Researchers measured Fe (273 K) and found that its resistivity is 8.8 μΩ cm. When Pt0.6969Ir0.3031 (polycrystal, annealed) is measured, the resistivity is 35 μΩ cm. When Pt (Fm-3m, fcc, 293 K) is measured, the resistivity is 10.5 μΩ cm. Researchers measured Na (conductivity) and found that its resistivity is 4.35 μΩ cm. Researchers measured Fe0.702Al0.298 (17 wt% Al) and found that its resistivity is 167 μΩ cm. When Pr (P63/mmc, hexagonal (A3), 273 K) is measured, the resistivity is 70.7 μΩ cm. Researchers measured Cu50Lu50 (amorphous, metallic glass, at 4.2 K, 4.2 K) and found that its resistivity is 163 μΩ cm. When Cu (polycrystal, annealed, 99.90% Cu, IACS standard value, 293 K) is measured, the resistivity is 1.7241 μΩ cm. When Pt0.916W0.084 (alloy wire, composition converted from percent taken as weight, 293 K) is measured, the resistivity is 62 μΩ cm. When Fe0.011Ni0.989 (293 K) is measured, the resistivity is 7.94 μΩ cm. When RuO2 (P42/mnm, film, rutile, lowest value obtained in deposited films) is measured, the resistivity is 56 μΩ cm. When NbB (orthorhombic) is measured, the resistivity is 65 μΩ cm. When Hf (273 K) is measured, the resistivity is 30.4 μΩ cm. Researchers measured In and found that its resistivity is 7.69 μΩ cm. Researchers measured Au (298 K) and found that its resistivity is 2.17 μΩ cm. Researchers measured Sb (conductivity, 273 K) and found that its resistivity is 38.99 μΩ cm.